[experimental] CoSO4(H2O)7 (286 to 303 K): heat capacity = 96 cal/(mol K)
[experimental] Np (298 K): heat capacity = 7.04 cal/(mol K)
[experimental] NbC0.5 (β-Nb2C, 298.15 K): heat capacity = 7.59 cal/(mol K)
[experimental] SrSO4 (293 to 369 K): heat capacity = 26.2 cal/(mol K)
[experimental] K (298 K): heat capacity = 7.16 cal/(mol K)
[experimental] B10H14 (298 K): heat capacity = 52.42 cal/(mol K)
[experimental] Eu2O3 (monoclinic, 298 K): heat capacity = 29.2 cal/(mol K)
[experimental] MnSiO3 (298 K): heat capacity = 20.66 cal/(mol K)
[experimental] Dy (298 K): heat capacity = 6.72 cal/(mol K)
[experimental] Hg2I2 (298 K): heat capacity = 25.3 cal/(mol K)
[experimental] Li (Im-3m, bcc, 298 K): heat capacity = 5.892 cal/(mol K)
[experimental] Cr2(SO4)3 (constant value given for the temperature range, 273 to 373 K): heat capacity = 67.4 cal/(mol K)
[experimental] PbMoO4 (292 to 322 K): heat capacity = 30.4 cal/(mol K)
[experimental] As (rhombohedral): heat capacity = 5.895 cal/(mol K)
[experimental] Mn4N (298 K): heat capacity = 31.254 cal/(mol K)
[experimental] Ca2SiO4 (larnite, 298 K): heat capacity = 30.69 cal/(mol K)
[experimental] AgCl (amorphous, mean over a temperature interval centred on T, 301 K): heat capacity = 12.29 cal/(mol K)
[experimental] SbBr3 (298 K): heat capacity = 25.94 cal/(mol K)
[experimental] CoS2 (298 K): heat capacity = 16.304 cal/(mol K)
[experimental] Os (P63/mmc, hcp): heat capacity = 5.95 cal/(mol K)
[experimental] TiB2 (298 K): heat capacity = 10.58 cal/(mol K)
[experimental] PtS (298 K): heat capacity = 10.37 cal/(mol K)
[experimental] ScCl3 (298 K): heat capacity = 22 cal/(mol K)
[experimental] P (yellow, 273 to 317 K): heat capacity = 5.5 cal/(mol K)